Laboratory data

BiB3O6 (α, 298 K) was studied experimentally, and its elastic constant C23 equals -9 GPa.

CaMgSiO4 (monticellite (olivine), 298 K) was studied experimentally, and its elastic constant C23 equals 77 GPa.

Mg2SiO4 (forsterite, 298 K) was studied experimentally, and its elastic constant C23 equals 73.8 GPa.

As measured, La2CuO4 (297 K) is found to have an elastic constant C23 of 73 GPa.